Q: What unit cell has been measured for (Pb2FeS3)0.58NbS2 (orthorhombic misfit layer, Pb2FeS3 sublattice)?
A: a = 5.763 Å.

Task: give the experimental result for FeTiO3F (P42/mnm, rutile, approximate).
Answer: unit cell a = 4.63 Å, c = 3.01 Å